compound & method & Young's modulus [GPa] \\
\hline
MgAl2O4 (Fd-3m, ceramic, spinel, grain size 36 um, 298 K) & experiment & 264 \\